Experimental results

[lab-measured] Bi (from galvanomagnetic data, along c, 300 K): hole mobility = 0.21 m²/(V s)
[lab-measured] CuGaSe2 (1e+17 carriers per cm³, chalcopyrite, p-type, undoped, approximate, Hall, 298 K): hole mobility = 0.004 m²/(V s)
[lab-measured] Si (intrinsic, 77 K): hole mobility = 1.1 m²/(V s)
[lab-measured] Si (low field, 298 K): hole mobility = 0.045 m²/(V s)
[lab-measured] Si (diamond cubic, 298 K): hole mobility = 0.048 m²/(V s)
[lab-measured] GaAs (low field, typical value): hole mobility = 0.04 m²/(V s)
[lab-measured] InSb: hole mobility = 0.12 m²/(V s)
[lab-measured] Ge (intrinsic, 77 K): hole mobility = 4.2 m²/(V s)
[lab-measured] Mg2Pb (Fm-3m, antifluorite, approximate value, 4 K): hole mobility = 0.4 m²/(V s)
[lab-measured] SiC (F-43m, β, intrinsic, 300 K): hole mobility = 0.004 m²/(V s)
[lab-measured] Si (lightly doped, 298 K): hole mobility = 0.045 m²/(V s)
[lab-measured] Ge (77 K): hole mobility = 4.2 m²/(V s)
[lab-measured] ZnSe (highest reported value, Hall, 300 K): hole mobility = 0.003 m²/(V s)
[lab-measured] Si (approximate, 298 K): hole mobility = 0.05 m²/(V s)
[lab-measured] Si (intrinsic, 293 K): hole mobility = 0.0425 m²/(V s)
[lab-measured] CdS (P63mc, wurtzite, highest value, Hall, 300 K): hole mobility = 0.002 m²/(V s)
[lab-measured] Ge (293 K): hole mobility = 0.23 m²/(V s)
[lab-measured] AlSb (F-43m, zincblende, highest value, Hall, 300 K): hole mobility = 0.055 m²/(V s)
[lab-measured] PtSb2 (approximate value, 298 K): hole mobility = 0.05 m²/(V s)
[lab-measured] GaP (F-43m, zincblende, highest value, Hall, 300 K): hole mobility = 0.015 m²/(V s)
[lab-measured] GaP (approximate, 298 K): hole mobility = 0.015 m²/(V s)
[lab-measured] C (Fd-3m, diamond, highest reported value, Hall, 300 K): hole mobility = 0.14 m²/(V s)
[lab-measured] C (P63/mmc, 2.4e+18 carriers per cm³, graphite, majority holes, in the basal plane, Hall, 77 K): hole mobility = 6.53 m²/(V s)
[lab-measured] Sb (R-3m, rhombohedral, approximate value, 300 K): hole mobility = 0.35 m²/(V s)